Values from experiment

## CoSO4 (298 K)
Experimental results
formation enthalpy: -871.1 kJ/mol

## TiBr2 (298 K)
Experimental results
formation enthalpy: -407 kJ/mol

## Fe2(SeO3)3 (298 K)
Experimental results
formation enthalpy: -1706.2 kJ/mol